| composition | bond length [Å], experimental |
|---|---|
| Al2SiO5 (andalusite, mean Si-O distance in the silicate tetrahedra, for Si-O) | 1.627 |
| Yb (for Yb-Yb, 298 K) | 3.88 |
| (NH4)2SO4 (paraelectric, N(2)-H(8), for N-H, 298 K) | 0.98 |
| Nb3Rh (Pm-3n, A15, for Nb-Nb) | 2.56 |
| InOOH (InOOH type, shorter of two In-O distances, for In-O) | 2.15 |
| Fe78.6P21.6 (amorphous, for Fe-Fe) | 2.618 |
| K3B3O6 (R-3c, B-O(2), two bonds, for B-O) | 1.398 |
| SrB4O7 (average over the Sr coordination shell, for Sr-O) | 2.71 |
| Cr2Al (I4/mmm, tI6, for Al-Cr) | 2.641 |
| BiI3 (for Bi-I) | 3.07 |
| Tl4Hg3As8Sb2S20 (vrbaite, shortest bond, for Sb-S) | 2.48 |
| ScAs (six-coordinate structure, for Sc-As) | 2.74 |
| HgSe (F-43m, zinc blende, for Hg-Se) | 2.63 |
| BaPt4Ge12 (Im-3, filled skutterudite, for Ba-Ge) | 3.3706 |
| Cd (for Cd-Cd, in the basal plane) | 2.98 |
| MnO2 (rutile type, four of the six M-X bonds, for Mn-O) | 1.882 |